Laboratory data

Task: give the experimental result for EuS (Fm-3m, rock-salt, 298 K).
Answer: formation enthalpy -443.5 kJ/mol

Task: give the experimental result for FeF3 (trigonal).
Answer: formation enthalpy -1042 kJ/mol

Q: What formation enthalpy has been measured for TiO (298 K)?
A: -518.4 kJ/mol.

Task: give the experimental result for ZnSeO3 (β, 298.15 K).
Answer: formation enthalpy -652.7 kJ/mol

Q: What formation enthalpy has been measured for VOCl (298 K)?
A: -607 kJ/mol.

Task: give the experimental result for Cr2N (298 K).
Answer: formation enthalpy -105.34 kJ/mol

Q: What formation enthalpy has been measured for GeO2 (hexagonal, 298 K)?
A: -551 kJ/mol.

Q: What formation enthalpy has been measured for SnS2 (CdI2 type)?
A: -148 kJ/mol.

Q: What formation enthalpy has been measured for Nb2C (298 K)?
A: -195 kJ/mol.

Task: give the experimental result for ZnSO4(H2O)6 (bianchite, 298 K).
Answer: formation enthalpy -2778 kJ/mol

Q: What formation enthalpy has been measured for PbCl2 (298 K)?
A: -360.9 kJ/mol.

Task: give the experimental result for Fe3Si.
Answer: formation enthalpy -94.13 kJ/mol

Task: give the experimental result for ZnCO3 (smithsonite, 298 K).
Answer: formation enthalpy -812.5 kJ/mol

Q: What formation enthalpy has been measured for BeSO4 (298 K)?
A: -1205 kJ/mol.

Task: give the experimental result for YF3 (298 K).
Answer: formation enthalpy -1718.4 kJ/mol

Task: give the experimental result for NaNO2 (298 K).
Answer: formation enthalpy -359.4 kJ/mol

Q: What formation enthalpy has been measured for Mg3P2 (cubic)?
A: -466 kJ/mol.

Task: give the experimental result for GaS (P63/mmc, 298.15 K).
Answer: formation enthalpy -209.2 kJ/mol

Q: What formation enthalpy has been measured for (NH4)2SO4 (298 K)?
A: -1180.5 kJ/mol.

Task: give the experimental result for Sn(OH)2 (298 K).
Answer: formation enthalpy -561 kJ/mol

Task: give the experimental result for SiO2 (amorphous, vitreous, 298 K).
Answer: formation enthalpy -903.49 kJ/mol

Q: What formation enthalpy has been measured for HgO (montroydite, 298 K)?
A: -90.83 kJ/mol.

Task: give the experimental result for CuS.
Answer: formation enthalpy -53.2 kJ/mol

Q: What formation enthalpy has been measured for BeBr2 (298 K)?
A: -356 kJ/mol.

Q: What formation enthalpy has been measured for Ta5Si3 (298 K)?
A: -300 kJ/mol.

Q: What formation enthalpy has been measured for (MgSO3)3(NH4)2SO3(H2O)18 (298 K)?
A: -9325 kJ/mol.

Q: What formation enthalpy has been measured for CaTiO3 (perovskite, 298 K)?
A: -1660.6 kJ/mol.

Task: give the experimental result for CdSO4 (298 K).
Answer: formation enthalpy -933 kJ/mol

Q: What formation enthalpy has been measured for AgNO3 (298 K)?
A: -129.39 kJ/mol.

Q: What formation enthalpy has been measured for ZnS (F-43m, sphalerite, 298.15 K)?
A: -202.92 kJ/mol.

Task: give the experimental result for Fe2C.
Answer: formation enthalpy 24 kJ/mol

Q: What formation enthalpy has been measured for PuCl3 (298 K)?
A: -959.6 kJ/mol.